Reported measurements

[experimental] AmCl3 (hexagonal): melting point = 715 °C
[experimental] PBr5: melting point = 100 °C
[experimental] W2B5 (P63/mmc, W2B5 type): melting point = 2300 °C
[experimental] CdF2: melting point = 1100 °C
[experimental] CuCl2: melting point = 622 °C
[experimental] LaCl3 (hexagonal): melting point = 862 °C
[experimental] Al6Si2O13: melting point = 1910 °C
[experimental] TaC (face-centered cubic): melting point = 3880 °C
[experimental] UO1.95 (maximum melting point, hypostoichiometric): melting point = 2850 °C
[experimental] NaFe(SO4)2 (in high SO2 atmosphere): melting point = 690 °C
[experimental] P4Se3: melting point = 242 °C
[experimental] Cu (liquidus, 99.9% commercial-purity copper): melting point = 1083 °C
[experimental] InAs2S4 (incongruent): melting point = 357 °C
[experimental] Gd2S3 (I-43d, γ, Th3P4-defect structure): melting point = 1850 °C
[experimental] HI: melting point = -53.6 °C
[experimental] LaC2 (CaF2 type): melting point = 2356 °C
[experimental] KCrCl3: melting point = 494 °C
[experimental] ZrO2 (contains under 2% HfO2): melting point = 2715 °C
[experimental] Rb2Mn(SO4)2(H2O)6 (approximate, hydrate): melting point = 85 °C
[experimental] K0.66Sn4.82Bi11.18Se22 (monoclinic, congruent): melting point = 680 °C
[experimental] Au2Bi (incongruent, peritectic): melting point = 373 °C
[experimental] P2O5: melting point = 570 °C
[experimental] NiCl2 (hexagonal): melting point = 1009 °C
[experimental] HgSe (F-43m, sphalerite): melting point = 790 °C